Reported measurements

Experiments find that KAlSi3O8 (microcline, 298.15 K) has a standard entropy of 214 J/(mol K). Experiments find that NiCl2 (hexagonal, 298 K) has a standard entropy of 98 J/(mol K). Experiments find that Sm (298 K) has a standard entropy of 70 J/(mol K). Experiments find that Zn(OH)2 (beta) has a standard entropy of 81 J/(mol K).